How wide is the band gap in LaTa3O9? It's around 3.87 eV.

YMn2O5 is known to have a band gap of 1.21 eV.

The band gap is 3.14 eV in Sr3Sc2Cu2S2O5, against 0.2 eV in V5O9.

The band gap in AgIn(WO4)2 amounts to 3.12 eV.

Rb0.25WO3 has a band gap of 0 eV. It is a metal.